NbSiAs is a metallic conductor, and has no bandgap. How wide is the bandgap in lead bismuth niobate (PbBi₂Nb₂O₉)? It's 2.88 eV.